Values from experiment

compound & method & cohesive energy [eV per atom] \\
\hline
Ni (heat of sublimation) & experiment & 4.47 \\
Ga (0 K) & experiment & 2.88 \\
Na2S & experiment & 2.94 \\
Na (heat of sublimation) & experiment & 1.113 \\
Cu (tabulated as surface binding energy, taken equal to cohesive energy) & experiment & 3.49 \\
Fe (Im-3m, bcc) & experiment & 4.2 \\
Xe (Fm-3m, fcc, extrapolated to 0 K and zero pressure, 0 K) & experiment & 0.17 \\
MnO2 & experiment & 4.5 \\
Sr (sublimation energy) & experiment & 1.7 \\
Be (hcp) & experiment & 3.32 \\
NaBr & experiment & 3.05 \\
Li (sublimation energy) & experiment & 1.67 \\